[lab-measured] MoSi2 (I4/mmm, polycrystal, C11b, hot-pressed at 1500 C, grain size 13.5 um): Vickers hardness = 9.73 GPa
[lab-measured] ZnSe (298 K): Vickers hardness = 0.8 GPa
[lab-measured] Si3N4 (ceramic, hot-pressed commercial grade, NC 132, 298 K): Vickers hardness = 16 GPa
[lab-measured] YbAl0.99Cr0.01B4 (Pbam, 298 K): Vickers hardness = 14.8 GPa
[lab-measured] TiC ((100) face, Meyer hardness, 1.08 HV, load about 2 N): Vickers hardness = 25.92 GPa
[lab-measured] Pt0.826Rh0.174 (nominal Pt-10 wt% Rh): Vickers hardness = 0.735 GPa
[lab-measured] MgO (polycrystal): Vickers hardness = 5.7 GPa
[lab-measured] Ta4AlC3: Vickers hardness = 5.1 GPa
[lab-measured] AlN (ceramic, 1 N load, 99.3% dense): Vickers hardness = 8.18 GPa
[lab-measured] WC (ceramic, 0.36 um initial grain size, 298 K): Vickers hardness = 24.2 GPa
[lab-measured] TiB2 (ceramic, approximate, 298 K): Vickers hardness = 32 GPa
[lab-measured] Ti3SiC2 (polycrystal, 312 MAX phase, 1000 N load, 50-200 um grains): Vickers hardness = 2.5 GPa
[lab-measured] Ga2Se3 (α (or δ), 50 g load): Vickers hardness = 3.16 GPa
[lab-measured] Al2O3 (ceramic, grain size 3 um): Vickers hardness = 20.8 GPa
[lab-measured] MoSi2 (I4/mmm, polycrystal, C11b, hot-pressed at 1880 C, grain size 22.2 um): Vickers hardness = 9.12 GPa
[lab-measured] Al2O3 (ceramic, 9.8 N load, approximate, fine grain about 0.4 um): Vickers hardness = 18 GPa
[lab-measured] TiC (Fm-3m, (001) face, rocksalt, along [100], 298 K): Vickers hardness = 25.48 GPa
[lab-measured] Al2O3 (ceramic, 0.98 N load, about 20 um grains): Vickers hardness = 19.5 GPa
[lab-measured] MoSi2 (ceramic, micro-hardness): Vickers hardness = 12 GPa
[lab-measured] Al2O3 ((0001) face, sapphire, 2 N load, 15 s dwell, 298 K): Vickers hardness = 28 GPa
[lab-measured] Ta (arc-melted ingot, as cast, 293 K): Vickers hardness = 0.87 GPa
[lab-measured] Si3N4 (ceramic, commercial roll ceramic, HC Starck N3214, 298 K): Vickers hardness = 15.1 GPa
[lab-measured] Mo (Im-3m, bcc): Vickers hardness = 1.5 GPa
[lab-measured] YBa2Cu3O6 (oxygen deficit approximately 1, load 0.15-0.35 N, 300 K): Vickers hardness = 7 GPa
[lab-measured] WC ((10-10) face, hexagonal): Vickers hardness = 13 GPa
[lab-measured] B4C: Vickers hardness = 44.2 GPa